Measured properties

- SrSO4 (celestine, 299 K): density (lab-measured) 3.971 g/cm³
- CoSO4(H2O)6: density (lab-measured) 2 g/cm³